{"formula": "PbNb2O6 (constant stress, eps33, along c)", "source": "measured", "static permittivity": 225}
{"formula": "Pb0.7Ca0.3ZrO3 (ceramic, at microwave (GHz) frequency)", "source": "measured", "static permittivity": 132}